Measured properties

Experiment gives SmCo3FeB (2c site, for Fe, 298 K) a quadrupole splitting of 1.2 mm/s.
Experiment gives Sm2BaZnO5 (powder, dilute Fe dopant, likely at Sm site, 65% area, for Fe) a quadrupole splitting of 1.4 mm/s.